| compound | activation energy of diffusion [eV], measured |
|---|---|
| Si (for Al) | 3.2 |
| KCl (Bi2+ diffusant, for Bi, 673 to 947 K) | 0.97 |